composition & method & quadrupole splitting [mm/s] \\
\hline
YSr2Cu2.8Fe0.2O7 (doublet II, square-pyramidal Cu(2) site; oxygen content nominal, for Fe, 298 K) & experiment & 0.93 \\
Sn2(NCS)F3 (for Sn, 80 K) & experiment & 1.02 \\
Fe7Si8O22(OH)2 (grunerite, Fe2+ at M1 site, for Fe, 298 K) & experiment & 2.82 \\
FeGe (C2/m, monoclinic (CoGe type), 4i site, for Fe, 20 K) & experiment & 0.09 \\
Fe3(OH)6Cl (green rust GR1, Fe(III) doublet D3, for Fe, 20 K) & experiment & 0.4 \\
FeO(OH) (akaganéite, magnetically ordered, second of three sextets, for Fe, 4.2 K) & experiment & 0.24 \\
FeCl2(H2O) (for Fe, 298 K) & experiment & 2.15 \\
N2H6FeF5 (powder, for Fe, 200 K) & experiment & 0.417 \\